Laboratory data

composition, source, refractive index
"K2Mg5Al(OH)4Si5Al3O20 (at 589 nm, eastonite, greatest principal value)", experimental, 1.578
"LiNO3 (at 589 nm, trigonal, least principal value)", experimental, 1.435
"Si (at 1100 nm, 293 K)", experimental, 3.5435
"K2Co(SO4)2(H2O)6 (at 670 nm, monoclinic, greatest principal value)", experimental, 1.4973